Laboratory data

As measured, RbBr (298 K) is found to have an electronic permittivity of 2.34. GaP0.99As0.01 (n below 1e16 cm-3, 300 K) was studied experimentally, and its electronic permittivity equals 8.45. As measured, CdSe (along c, 300 K) is found to have an electronic permittivity of 6.3. GaN (P63mc, wurtzite) was studied experimentally, and its electronic permittivity equals 5.3. Bi2Se3 (from oscillator fit, free-carrier term separated, in the basal plane, 298 K) was studied experimentally, and its electronic permittivity equals 29. As measured, KCl is found to have an electronic permittivity of 2.17. As measured, GaP (300 K) is found to have an electronic permittivity of 9.1. As measured, ZrO2 (tetragonal, orientation average) is found to have an electronic permittivity of 4.9. As measured, InP (300 K) is found to have an electronic permittivity of 9.52. CdGa2Se4 (along c) was studied experimentally, and its electronic permittivity equals 6.2. ZnTe was studied experimentally, and its electronic permittivity equals 7.4. RbBr (square of refractive index) was studied experimentally, and its electronic permittivity equals 2.33. As measured, CaSe is found to have an electronic permittivity of 4.52. KI (from n squared) was studied experimentally, and its electronic permittivity equals 2.6. Bi2Te3 (along c) was studied experimentally, and its electronic permittivity equals 50. La2O3 (from refractive index squared) was studied experimentally, and its electronic permittivity equals 4. Ge (optical dielectric constant) was studied experimentally, and its electronic permittivity equals 16. As measured, TiO2 (P42/mnm, rutile, low temperature) is found to have an electronic permittivity of 7.33. SiO2 (α-quartz, in the basal plane) was studied experimentally, and its electronic permittivity equals 2.356. Hg(CNO)2 (fulminate) was studied experimentally, and its electronic permittivity equals 2.4. As measured, InSb (ZnS structure, 4 K) is found to have an electronic permittivity of 15.7. As measured, TlBr (Pm-3m, CsCl type) is found to have an electronic permittivity of 5.4. As measured, GaSe (P63/mmc, hexagonal, in the basal plane) is found to have an electronic permittivity of 7.44. As measured, InN (direction not distinguished) is found to have an electronic permittivity of 8.4. As measured, As2S3 (along a) is found to have an electronic permittivity of 8.8. HfS2 (P-3m1, CdI2 type, in the basal plane, 298 K) was studied experimentally, and its electronic permittivity equals 6.2. As measured, BaF2 (Fm-3m, fluorite, 298 K) is found to have an electronic permittivity of 2.15. As measured, Sb2Se3 (Sb2S3 type, in the basal plane, 90 K) is found to have an electronic permittivity of 14.5. Al0.24Ga0.76N (film, hexagonal, epitaxial on c-sapphire, in the basal plane) was studied experimentally, and its electronic permittivity equals 4.52. InSb was studied experimentally, and its electronic permittivity equals 15.75. AlAs (F-43m, sphalerite, extrapolated to high frequency) was studied experimentally, and its electronic permittivity equals 8.16. As measured, ZnS is found to have an electronic permittivity of 5.1.